formula & method & bulk modulus [GPa] \\
\hline
SrCl2 (Fm-3m, fluorite, adiabatic, from single-crystal constants, 298 K) & experiment & 36.81 \\
SiO2 (quartz, adiabatic) & experiment & 37 \\
NaCl (Fm-3m, rock salt, isothermal, converted from adiabatic, 295 K) & experiment & 23.38 \\
KBr (adiabatic, 373 K) & experiment & 14.98 \\